Values from experiment

AlN (ceramic, 170 W/m/K grade substrate, 293 to 573 K) | experimental | linear thermal expansion coefficient 4.6 10⁻⁶/K
Pr (along c, 293 K) | experimental | linear thermal expansion coefficient 14 10⁻⁶/K
BeAl2O4 (chrysoberyl, Cr-doped (alexandrite), along a) | experimental | linear thermal expansion coefficient 5.9 10⁻⁶/K
Os (along c, 800 K) | experimental | linear thermal expansion coefficient 8.2 10⁻⁶/K
Y0.7Ca0.3MnO3 | experimental | linear thermal expansion coefficient 7 10⁻⁶/K
Cu (oxygen-free copper TU1) | experimental | linear thermal expansion coefficient 18 10⁻⁶/K
ZnSe (CVD material) | experimental | linear thermal expansion coefficient 7.6 10⁻⁶/K
Y2Ti2O7 (293 to 1293 K) | experimental | linear thermal expansion coefficient 11 10⁻⁶/K
SiO2 (amorphous, 300 K) | experimental | linear thermal expansion coefficient 0.5 10⁻⁶/K
Ir (1500 K) | experimental | linear thermal expansion coefficient 9.4 10⁻⁶/K
SiO2 (cristobalite, mean linear, range spans α-β transition, 293 to 573 K) | experimental | linear thermal expansion coefficient 50 10⁻⁶/K
Se (α-monoclinic, along a) | experimental | linear thermal expansion coefficient -1.5 10⁻⁶/K
Cd (hexagonal, along c, 294 to 373 K) | experimental | linear thermal expansion coefficient 50 10⁻⁶/K
UAl3 (700 K) | experimental | linear thermal expansion coefficient 16 10⁻⁶/K
Mg2SiO4 (ceramic, forsterite, technical insulator ceramic) | experimental | linear thermal expansion coefficient 10 10⁻⁶/K
Pt (Fm-3m, fcc (A1), 273 to 373 K) | experimental | linear thermal expansion coefficient 9.1 10⁻⁶/K